{"formula": "Mn8Tl8Hg2(Sb21Pb2Tl)S48 (tsygankoite, monoclinic)", "source": "measured", "monoclinic angle β [°]": 106.94}
{"formula": "MnCs2(PO3)4", "source": "measured", "monoclinic angle β [°]": 101.97}
{"formula": "(NH4)6Sn3S9(H2O)1.3 (monoclinic, 100 K)", "source": "measured", "monoclinic angle β [°]": 108.04}
{"formula": "Pb2O3 (monoclinic)", "source": "measured", "monoclinic angle β [°]": 82}
{"formula": "Zn5(CO3)2(OH)6 (hydrozincite)", "source": "measured", "monoclinic angle β [°]": 95.58}
{"formula": "Ni2(OH)3I (botallackite type)", "source": "measured", "monoclinic angle β [°]": 94.53}
{"formula": "ZrSe3 (ZrSe3 type)", "source": "measured", "monoclinic angle β [°]": 97.5}
{"formula": "Na2Mg3Al2(OH)2Si8O22 (glaucophane)", "source": "measured", "monoclinic angle β [°]": 103.76}
{"formula": "Na6Si2Se8 (monoclinic)", "source": "measured", "monoclinic angle β [°]": 99.44}
{"formula": "LiNb3O8 (P21/a setting)", "source": "measured", "monoclinic angle β [°]": 107.34}
{"formula": "TbOOH (monoclinic)", "source": "measured", "monoclinic angle β [°]": 109}
{"formula": "Cu2O(SO4) (dolerophanite, 298 K)", "source": "measured", "monoclinic angle β [°]": 122.29}
{"formula": "KDyP4O12 (β)", "source": "measured", "monoclinic angle β [°]": 113.14}
{"formula": "Mo8P5", "source": "measured", "monoclinic angle β [°]": 109.59}
{"formula": "K2NH(SO3)2 (monoclinic)", "source": "measured", "monoclinic angle β [°]": 91.2}
{"formula": "MgWO4", "source": "measured", "monoclinic angle β [°]": 90.56}